Experimental results

composition, source, linear thermal expansion coefficient [10⁻⁶/K]
As0.3Se0.7 (amorphous), experimental, 27
"Pt0.798Ir0.202 (20 wt% Ir, 273 to 1873 K)", experimental, 10
CuInSe2, experimental, 7.1
"SrTi4(PO4)6 (ceramic, NZP type, bulk, 298 to 1273 K)", experimental, 4.3
"Zr (P63/mmc, alpha, hcp)", experimental, 5.8
"LiF (Fm-3m, rocksalt, 293 K)", experimental, 34
"NbC (Fm-3m, NaCl type, nominal 20-1000 C mean, from bond distances, 293 to 1273 K)", experimental, 7
GdB6 (293 to 1073 K), experimental, 8.7
"Si3N4 (ceramic, mixture of α and β phases, 293 to 1293 K)", experimental, 2.8
"MgF2 (tetragonal, in the basal plane)", experimental, 8.5
"In (along a, 200 K)", experimental, 40
CdCO3 (along a), experimental, -2.1